| formula | unit cell, experimental |
|---|---|
| Nb0.76Sn0.24 (Pm-3n, A15) | a = 5.288 Å |